Values from experiment

In the laboratory, KVO3 (orthorhombic cell, Pmab setting) shows a unit cell of a = 5.7 Å, b = 10.82 Å, c = 5.22 Å. In the laboratory, Ni2P (hexagonal) shows a unit cell of a = 5.865 Å, c = 3.387 Å. In the laboratory, SrZrO3 (Pm-3m, cubic perovskite, 1360 K) shows a unit cell of a = 4.154 Å. In the laboratory, Al2Si4O10(OH)2 (pyrophyllite) shows a unit cell of a = 5.16 Å, b = 8.966 Å, c = 9.33 Å. In the laboratory, Fe2ErH2.7 (Fd-3m, α') shows a unit cell of a = 7.69 Å. According to lab measurements, CeNb3O9 (monoclinic A-site-deficient perovskite) has a unit cell of a = 5.527 Å, b = 7.882 Å, c = 5.524 Å. In the laboratory, CuI (F-43m, zincblende (B3), 298 K) shows a unit cell of a = 6.04 Å. In the laboratory, Ba10(ReO5)6Br2 (P63cm, apatite) shows a unit cell of a = 10.967 Å, c = 7.79 Å.